Measured properties

[experimental] Y3Al5O12 (laser rod material): thermal conductivity = 13 W/(m K)
[experimental] Al2O3 (α, approximate value, filler): thermal conductivity = 30 W/(m K)
[experimental] TaSi2 (298 K): thermal conductivity = 22 W/(m K)
[experimental] Ni0.76Al0.24 (900 K): thermal conductivity = 33.13 W/(m K)
[experimental] PbSe (lattice part, 700 K): thermal conductivity = 0.8 W/(m K)
[experimental] V (bcc): thermal conductivity = 31.6 W/(m K)
[experimental] Si: thermal conductivity = 135 W/(m K)
[experimental] Sm2Zr2O7 (Fd-3m, pyrochlore, 1473 K): thermal conductivity = 1.5 W/(m K)
[experimental] Cu2GeSe3 (low-temperature modification, sample with excess chalcogen): thermal conductivity = 2.4 W/(m K)
[experimental] SiC (substrate material, 298 K): thermal conductivity = 430 W/(m K)
[experimental] Al2O3 (ceramic, 99.6% alumina): thermal conductivity = 27 W/(m K)
[experimental] Ti (polycrystal, commercially pure, ASTM grade 1, max 0.18 wt% O, 298 K): thermal conductivity = 22 W/(m K)